Reported measurements

CdTe (300 K) | lab-measured | temperature slope of the gap -0.41 meV/K